composition	defect level below the conduction band (experimental) [eV]
Si (doubly negative charge state, proton-irradiated n-type, for divacancy)	0.25
SiC (6H, electron trap T2, hexagonal site, n-type N-doped, DLTS activation energy, tentative assignment, for silicon vacancy-nitrogen complex)	0.64
GaAs (deep level, undoped semi-insulating, absorption onset, for EL2 native defect, 10 K)	0.75
Si (acceptor, for Ru)	0.14
Si (dislocation band, deformed n-type, for Lomer dislocation)	0.35
Si (irradiated, forward-biased p-n junction, at liquid nitrogen temperature, for A center, 77 K)	0.18
Si (donor, approximate value, for Au)	0.7
SiC (P63mc, 6H, donor, for Ti-N pair)	0.6